Experimental results

composition, source, heat of fusion [kJ/mol]
Sn, measured, 7
FeCl2 (CdCl2 type), measured, 43
LiH, measured, 22.1
Mg, measured, 9.21
"Li (Im-3m, bcc)", measured, 3
"Ba (Im-3m, bcc)", measured, 7.66
"Ge (Fd-3m, diamond)", measured, 34
BaF2, measured, 23.54
B2O3, measured, 24.6
Cs, measured, 2.1
Ba(OH)2, measured, 14.23
In, measured, 3.263
Xe (solid), measured, 2.29
AsCl3, measured, 10.1
Al, measured, 10.72
Si, measured, 49.3